formula	unit cell (experimental)
FeCr (P42/mnm, sigma)	a = 8.797 Å, c = 4.559 Å
Al2O3 (R-3c, corundum, 1253 K)	a = 4.794 Å, c = 13.082 Å
Ru (P63/mmc, hcp, 298 K)	a = 2.69 Å
Hg3S2Cl2 (I213, α, cubic)	a = 8.937 Å
MgFe2O4 (Fd-3m, magnesioferrite)	a = 8.394 Å
CaCO3 (R-3c, powder, calcite, precipitated at 80 C, no additive)	a = 4.99 Å, c = 17.062 Å
CaAl2Si3O10(H2O)3 (scolecite)	a = 18.48 Å, b = 18.94 Å, c = 6.54 Å
Au0.05Hg0.95Mn (Pm-3m, CsCl type, 298 K)	a = 3.3 Å
LiCaCoF6	a = 5.102 Å, c = 9.783 Å
Mn3Zn0.99N (polycrystal, antiperovskite, antiferromagnetic M_PTE phase, cubic subcell, 90 K)	a = 3.888 Å
KCoF3 (perovskite type)	a = 4.071 Å
Ba2SnO4	a = 4.13 Å, c = 13.27 Å
SrAg0.8Al3.2 (I4/mmm, CaZn2Al2 type)	a = 4.343 Å, c = 11.61 Å
Cu8SiS6 (orthorhombic)	b = 6.9 Å
LaGaO3 (E2_1 (perovskite type), listed as cubic)	a = 3.9 Å
Na2S2O3(H2O)5	a = 7.53 Å, b = 21.57 Å, c = 5.944 Å